Measured properties

## Mg0.85Fe0.15SiO3 (pyroxene)
Measured results
longitudinal speed of sound: 7.8 km/s

## Ni (cubic, 0 K)
Measured results
longitudinal speed of sound: 5.9 km/s

## AgBr (along [110], 293 K)
Measured results
longitudinal speed of sound: 2.8 km/s

## NaAlSi3O8 (albite)
Measured results
longitudinal speed of sound: 6.1 km/s

## Mg2SiO4 (forsterite, isotropic average from elastic moduli, 298 K)
Measured results
longitudinal speed of sound: 8.6 km/s

## MgAl2O4 (spinel, along [100], 298 K)
Measured results
longitudinal speed of sound: 9 km/s

## CaMgSi2O6 (diopside, along [110])
Measured results
longitudinal speed of sound: 8 km/s

## NaF (Fm-3m, polycrystal, rock salt)
Measured results
longitudinal speed of sound: 5.7 km/s